[experimental] U (β, 1000 K): thermal conductivity = 43.9 W/(m K)
[experimental] Pt0.826Rh0.174 (373 K): thermal conductivity = 37.7 W/(m K)
[experimental] Mg (polycrystal, hexagonal, 298 K): thermal conductivity = 172.5 W/(m K)
[experimental] C (monolayer, graphene, approximate value, in the basal plane): thermal conductivity = 4000 W/(m K)
[experimental] Er3Ga5O12 (Ia-3d, garnet, 300 K): thermal conductivity = 7 W/(m K)
[experimental] Ag0.01Sn0.99Se (polycrystal, p-type, perpendicular to pressing direction, 823 K): thermal conductivity = 0.66 W/(m K)
[experimental] Pb0.98Na0.02Te(MgTe)0.02 (lattice part, 298 K): thermal conductivity = 2.51 W/(m K)
[experimental] Al2O3 (ceramic, 99.8% Al2O3, 0.2% MgO, 96% dense, 473 K): thermal conductivity = 13.4 W/(m K)
[experimental] Th (600 K): thermal conductivity = 55.8 W/(m K)
[experimental] ZrO2 (ceramic, 300 K): thermal conductivity = 2.5 W/(m K)
[experimental] BeO (ceramic, 99.9% BeO): thermal conductivity = 280 W/(m K)
[experimental] Be (1073 K): thermal conductivity = 75 W/(m K)
[experimental] Al2O3 (along c, 373 K): thermal conductivity = 22.4 W/(m K)
[experimental] Y2O3: thermal conductivity = 13.6 W/(m K)
[experimental] Zn4Sb3 (lattice part, 700 K): thermal conductivity = 0.5 W/(m K)
[experimental] La0.18Y1.82O3 (ceramic, cubic, 296 K): thermal conductivity = 6.02 W/(m K)